Experimental results

## CoFe2O4 (powder, inverse spinel)
Experimental results
Curie temperature: 520 °C

## Fe0.96Os0.04
Experimental results
Curie temperature: 725 °C